formula, source, unit cell
"ZrO2 (monoclinic (baddeleyite), 298 K)", measured, b = 5.232 Å
"Tc (P63/mmc, hcp, 293 K)", measured, "a = 2.74 Å, c = 4.399 Å"
"Cd0.47Mn0.53S (P63mc, wurtzite, phase-boundary composition at 1000 C, along a)", measured, a = 4.06 Å
Yb6Cl13 (cell setting with gamma as monoclinic angle), measured, "a = 6.958 Å, b = 40.98 Å, c = 6.539 Å"
Ba3Al2O6 (Pa-3), measured, a = 16.48 Å
Ba4Ti13O30 (orthorhombic), measured, "a = 14.059 Å, b = 17.065 Å, c = 9.867 Å"
"VBe12 (I4/mmm, ThMn12 type)", measured, "a = 7.278 Å, c = 4.212 Å"
ErRh1.1Sn3.6 (face-centered-cubic phase III), measured, a = 13.714 Å
"Fe2N (L'3, orthorhombic)", measured, "a = 4.83 Å, b = 5.523 Å, c = 4.425 Å"
"Ba3Mn6Se(GeSe4)4(H2O)30 (rhombohedral, 203 K)", measured, c = 25.119 Å
"UNBr (P4/nmm, PbFCl type)", measured, "a = 3.944 Å, c = 7.95 Å"
"La0.8Sr0.2Ga0.8Mg0.05Fe0.15O3 (Pm-3m, powder, cubic perovskite, oxygen-deficient (O3-delta), nominal composition, sintered at 1450 C, impurity phases present)", measured, a = 3.906 Å
"Sm0.5Ca0.5Mn0.9Cr0.1O3 (polycrystal, orthorhombic perovskite, Pnma, 298 K)", measured, "a = 5.427 Å, b = 7.579 Å, c = 5.372 Å"
Mg2Al2SiO5(OH)4 (amesite), measured, "a = 5.31 Å, b = 9.19 Å, c = 14.01 Å"
"NdBa2Cu3O6.12 (P4/mmm, tetragonal, 10 K)", measured, "a = 3.893 Å, c = 11.83 Å"
"Tm(Rh0.85Ru0.15)4B4 (I41/acd, LuRu4B4 type)", measured, "a = 7.458 Å, c = 14.853 Å"
SiO2 (α-tridymite), measured, b = 17.216 Å
"K2U2O7 (powder, orthorhombic)", measured, "a = 6.95 Å, b = 7.97 Å, c = 22.16 Å"
"KSrBP2O8 (I-42d, 298 K)", measured, "a = 7.109 Å, c = 13.882 Å"
"Ti9Co2Ru18B8 (P4/mbm, 298 K)", measured, "a = 17.533 Å, c = 2.969 Å"
Ca2Nd8Si6O26 (apatite), measured, "a = 9.52 Å, c = 7 Å"
ZrO2 (monoclinic), measured, "a = 5.15 Å, b = 5.2 Å, c = 5.32 Å"
NH4SbF4, measured, "a = 16.33 Å, b = 6.959 Å, c = 8.226 Å"
"Ba4.5Nd9Ti18O54 (ceramic, subcell, ignoring doubled c)", measured, c = 3.849 Å